Measured properties

Experiment gives FeO (Fm-3m, wüstite, rock-salt, non-stoichiometric, iron-deficient) a unit cell of a = 4.31 Å.
Experiments find that YbCl2 (orthorhombic) has a unit cell of b = 6.693 Å, c = 6.924 Å.
Experiments find that YNi2B2C (I4/mmm, 298 K) has a unit cell of a = 3.533 Å.
Experiments find that AgPbAsS3 (marrite, monoclinic) has a unit cell of c = 5.998 Å.
Experiments find that Ag2Pb5Sb6S15 (owyheeite) has a unit cell of a = 22.82 Å, b = 27.2 Å, c = 8.19 Å.
Experiment gives CaAl2Si2O8 (P63/mcm, hexagonal, 298 K) a unit cell of a = 5.1 Å, c = 14.72 Å.
Experiments find that Nb2AsC (P63/mmc) has a unit cell of a = 3.31 Å, c = 11.9 Å.
Experiments find that Pb(Zr0.3478Ti0.3922Ni0.052Zn0.0347Nb0.1733)O3 (ceramic, tetragonal perovskite, 1.66 um grains, 95% dense, 298 K) has a unit cell of a = 4.059 Å, c = 4.105 Å.
Experiments find that Ca0.5La1.5Mn2O5 (brownmillerite) has a unit cell of a = 5.49 Å, b = 16.14 Å, c = 5.648 Å.
Experiments find that RbIO3 (monoclinic) has a unit cell of a = 9.06 Å, b = 9.06 Å, c = 9.06 Å.
Experiments find that NbB2 (ε, hexagonal) has a unit cell of a = 3.089 Å, c = 3.303 Å.
Experiments find that Al70.8Ni20Co9.2 (decagonal quasicrystal, basic Ni-rich, period along tenfold axis, rounded, along c) has a unit cell of c = 4 Å.
Experiments find that MnU3O8.5 (Fm-3m, fluorite) has a unit cell of a = 5.308 Å.
Experiments find that ErNi4B (P6/mmm, 298 K) has a unit cell of c = 6.936 Å.
Experiments find that CaTiO3 (perovskite) has a unit cell of a = 5.441 Å, b = 7.644 Å, c = 5.381 Å.